formula & method & refractive index \\
\hline
Al2(SO4)3(H2O)15 (at 589 nm, alunogen, greatest principal value) & experiment & 1.47 \\
InAs0.4P0.6 (at 5000 nm) & experiment & 3.2 \\
ZnO (wurtzite, 300 K) & experiment & 2 \\
EuO (Fm-3m, rock salt, at the 4f-5d absorption edge) & experiment & 2.25 \\
CdS (at 589 nm, hexagonal 6mm, along c) & experiment & 2.519 \\
BaTiO3 (visible light, maximum at Curie point, 393 K) & experiment & 2.46 \\
MgF2 (average index) & experiment & 1.38 \\
ZrSiO4 (I41/amd, at 589 nm, zircon, high and medium property gem zircon, along c) & experiment & 1.984 \\
Rb2Zn(SO4)2(H2O)6 (at 718 nm, monoclinic, middle principal value) & experiment & 1.4845 \\
KBr (at 1200 nm, 293 K) & experiment & 1.5421 \\
Cu (at 589 nm, 300 K) & experiment & 0.47 \\
Y2(MoO4)3 (at 589 nm, along c) & experiment & 2.031 \\
ZnS (polycrystal, at 2000 nm, Irtran 2, hot-pressed) & experiment & 2.26 \\
Be3Al2Si6O18 (beryl, mean of principal indices) & experiment & 1.56 \\
SiO2 (at 589 nm, quartz, synthetic, along c) & experiment & 1.553 \\
PbF2 (Pnma, at 589 nm, PbCl2 type, least principal value) & experiment & 1.837 \\
Fe9(PO4)4(OH)12 (at 589 nm, laubmannite, greatest principal value) & experiment & 1.892 \\
CaTiO3 (at 589 nm, perovskite, single value) & experiment & 2.38 \\
BN (F-43m, zincblende, wavelength between 540 and 590 nm) & experiment & 2.117 \\
MnS2 (Pa-3, at 671 nm, hauerite) & experiment & 2.69 \\
K2S2O8 (at 589 nm, greatest principal value) & experiment & 1.566 \\
Co (at 563.5 nm, along c) & experiment & 2.07 \\
Ca(BiO)2(CO3)2 (I4/mmm, at 589 nm, beyerite, along c) & experiment & 1.97 \\
MnZn2SiO5(H2O) (at 589 nm, hodgkinsonite, middle principal value) & experiment & 1.741 \\